compound & method & heat capacity [cal/(mol K)] \\
\hline
Ca3Si2O7 (rankinite, 298 K) & experiment & 51.066 \\
Sb2Te3 (298 K) & experiment & 30.767 \\
Bi (298 K) & experiment & 6.107 \\
MgO (mean value over a temperature interval, 298 K) & experiment & 9.62 \\
LiBr(H2O) (mean over temperature range, 278 to 368 K) & experiment & 22.6 \\
Ce (fcc, 298 K) & experiment & 6.44 \\
Fe2O3(H2O)3 (mean over the temperature range, 286 to 373 K) & experiment & 47.9 \\
Y2O3 (298 K) & experiment & 23 \\
Y (P63/mmc, hcp, 298 K) & experiment & 6.5 \\
YCl3 (298 K) & experiment & 23.41 \\
La2(SO4)3(H2O)9 (273 to 319 K) & experiment & 152 \\
SrCO3 (Pnma, strontianite, 298 K) & experiment & 19.46 \\